Measured properties

[experimental] Ho1.11Fe4B4: Curie temperature = 7.5 K
[experimental] Ga0.948Mn0.052As (film, as-grown, 30 nm thick): Curie temperature = 71 K
[experimental] NdZn2 (Imma, KHg2 type): Curie temperature = 24 K
[experimental] Ba0.89Sr0.033La0.077Mn0.11Ti0.89O3: Curie temperature = 193 K
[experimental] Y3Sc0.25Fe4.75O12 (garnet): Curie temperature = 500 K
[experimental] Dy0.48Er0.32Gd0.2Co2 (F-43m, polycrystal, cubic C15 superstructure, upper transition T2; second magnetic transition at lower temperature): Curie temperature = 179 K
[experimental] Y1.5Dy1.5Fe5O12 (Ia-3d, ceramic, garnet, approximate, constant across Y-Dy series): Curie temperature = 553 K
[experimental] TbAl2 (Fd-3m, C15): Curie temperature = 114 K
[experimental] Y2Fe17N3 (approximate): Curie temperature = 700 K
[experimental] CuCr2Se4: Curie temperature = 433 K
[experimental] Fe1.6Sn (P63/mmc, NiAs type (B8)): Curie temperature = 583 K
[experimental] Er (hcp (α)): Curie temperature = 19 K
[experimental] Lu6Fe23: Curie temperature = 471 K
[experimental] ThNi2Fe3: Curie temperature = 420 K
[experimental] Nd2Co7B3 (P6/mmm): Curie temperature = 330 K
[experimental] Gd0.2Y0.8Fe2: Curie temperature = 600 K
[experimental] Gd: Curie temperature = 300 K
[experimental] Fe2TiO4 (ulvöspinel): Curie temperature = 142 K
[experimental] Fe0.75Ni2.25P: Curie temperature = 120 K
[experimental] FeBO3 (R-3c, calcite type, weak ferromagnet): Curie temperature = 348 K
[experimental] Gd6Mn23 (crystalline compound): Curie temperature = 473 K
[experimental] MnAs (on cooling, first-order transition): Curie temperature = 301 K
[experimental] VMn2O3F (Fd-3m, spinel): Curie temperature = 336 K
[experimental] Gd2Fe14B: Curie temperature = 655 K